Ti (enthalpy of atomisation at 298 K, not 0 K, 298 K) was studied experimentally, and its cohesive energy equals 469.9 kJ/mol. Nb was studied experimentally, and its cohesive energy equals 720.7 kJ/mol. Ni (Fm-3m, fcc) was studied experimentally, and its cohesive energy equals 428 kJ/mol. Fe (standard enthalpy of atomisation, 298 K) was studied experimentally, and its cohesive energy equals 418 kJ/mol. Mn (enthalpy of sublimation to gaseous atoms) was studied experimentally, and its cohesive energy equals 281 kJ/mol. As measured, Sc (sublimation enthalpy) is found to have a cohesive energy of 376 kJ/mol. As measured, P2O5 (atomization enthalpy from thermochemical formation enthalpies) is found to have a cohesive energy of 3385.8 kJ/mol. As measured, Tb (enthalpy of atomization at room temperature, 298 K) is found to have a cohesive energy of 389 kJ/mol. Rb (enthalpy of atomisation at 25 C, 298 K) was studied experimentally, and its cohesive energy equals 82 kJ/mol. As measured, Pt (enthalpy of vaporisation at 298.15 K, 298.15 K) is found to have a cohesive energy of 565 kJ/mol. Cd (heat of atomization at 298 K, 298 K) was studied experimentally, and its cohesive energy equals 112 kJ/mol. SiO2 (P3221, α-quartz, enthalpy of atomisation from thermochemical data, 298 K) was studied experimentally, and its cohesive energy equals 1859 kJ/mol. Ce (enthalpy of formation of monatomic gas) was studied experimentally, and its cohesive energy equals 419 kJ/mol. Al (heat of sublimation at 0 K, 0 K) was studied experimentally, and its cohesive energy equals 312 kJ/mol. Sn (standard enthalpy of atomization at 25 C, most stable form, 298 K) was studied experimentally, and its cohesive energy equals 301 kJ/mol. Hf (P63/mmc, hcp, standard enthalpy of atomization, 298 K) was studied experimentally, and its cohesive energy equals 619 kJ/mol. As measured, Sb (standard sublimation enthalpy, 298 K) is found to have a cohesive energy of 264.4 kJ/mol. Al2O3 (atomization enthalpy at 298 K, from tabulated formation and atomization enthalpies, 298 K) was studied experimentally, and its cohesive energy equals 3077 kJ/mol. As measured, Te (atomization enthalpy at 298 K, not 0 K, 298 K) is found to have a cohesive energy of 196.6 kJ/mol. Ge was studied experimentally, and its cohesive energy equals 375 kJ/mol. In (heat of sublimation) was studied experimentally, and its cohesive energy equals 241.4 kJ/mol. As measured, Cs (bcc, atomisation enthalpy at 298 K, 298 K) is found to have a cohesive energy of 78.1 kJ/mol. Zn (sublimation enthalpy to monatomic gas at 298 K, 298 K) was studied experimentally, and its cohesive energy equals 130.7 kJ/mol. Li (standard sublimation enthalpy) was studied experimentally, and its cohesive energy equals 159.4 kJ/mol.